Laboratory data

When LiNbO3 (congruent composition, Nb-rich, approximate) is measured, the ferroelectric Curie temperature is 1140 °C.
Researchers measured KNbO3 (on heating, cubic-tetragonal transition) and found that its ferroelectric Curie temperature is 425 °C.
When PbNb2O6 (ceramic, about 96% dense, sintered at 1250 C) is measured, the ferroelectric Curie temperature is 540 °C.
When SbSI (ceramic, hot-pressed) is measured, the ferroelectric Curie temperature is 30 °C.